{"formula": "K2Se", "source": "measured", "melting point [°C]": 820}
{"formula": "Cr (coarsely rounded value)", "source": "measured", "melting point [°C]": 1900}
{"formula": "Ni(ClO4)2(H2O)6", "source": "measured", "melting point [°C]": 186}
{"formula": "LiOH", "source": "measured", "melting point [°C]": 473}